Experiments find that BN (hexagonal) has a breakdown field of 0.35 MV/cm.
Experiments find that Ge3N4 (amorphous, film, vapor deposited) has a breakdown field of 0.85 MV/cm.
Experiments find that Al2O3 (amorphous, film, RF magnetron sputtered) has a breakdown field of 4 MV/cm.
Experiment gives SiC (F-43m, 3C, doping-dependent, 298 K) a breakdown field of 1.4 MV/cm.
Experiments find that Si has a breakdown field of 0.57 MV/cm.
Experiments find that CaCu3Ti4O12 (ceramic, 96% dense, slow-cooled in oxygen, 31 um grains, grain-boundary barrier limited) has a breakdown field of 0.00145 MV/cm.
Experiment gives AlN (ceramic, >99.5% pure) a breakdown field of 0.1 MV/cm.
Experiment gives KBr a breakdown field of 0.8 MV/cm.
Experiment gives Al2O3 (film) a breakdown field of 23 MV/cm.
Experiment gives Si (approximate, pn junction depletion layer) a breakdown field of 0.3 MV/cm.
Experiments find that Gd2O3 (film) has a breakdown field of 3.5 MV/cm.
Experiments find that SiO2 (amorphous, film, mean, 20 nm plasma-grown oxide on c-Si, after 400 C post-metallization anneal) has a breakdown field of 5.3 MV/cm.
Experiments find that SiC (P63mc, 4H, in the basal plane) has a breakdown field of 2.5 MV/cm.
Experiments find that Si3N4 (amorphous, film, LPCVD film) has a breakdown field of 10 MV/cm.
Experiments find that Sc2O3 (film, at 5 mA/cm2, 40 nm grown at 600 C on n-GaN, defective single crystal) has a breakdown field of 0.7 MV/cm.
Experiments find that CdS (maximum reported value, 300 K) has a breakdown field of 1.8 MV/cm.
Experiment gives AlAs (maximum reported value, 300 K) a breakdown field of 0.6 MV/cm.
Experiments find that Al2O3 (film, plasma oxidation) has a breakdown field of 2 MV/cm.
Experiments find that SiO2 (amorphous, film, 27 nm thermal gate oxide in MOS structure, wet-cleaned Si, averaged) has a breakdown field of 7.7 MV/cm.
Experiments find that Hf0.5Zr0.5O2 (film, 20.5 nm thick, TaN electrodes) has a breakdown field of 2.85 MV/cm.
Experiments find that GeO2 (film, thermally grown on Ge, best value) has a breakdown field of 3.2 MV/cm.
Experiment gives BeO (ceramic, 99.5% beryllia) a breakdown field of 0.091 MV/cm.
Experiments find that SiC (4H, local avalanche, highest reported) has a breakdown field of 3.3 MV/cm.
Experiment gives Si3N4 (amorphous, maximum reported value, 300 K) a breakdown field of 16 MV/cm.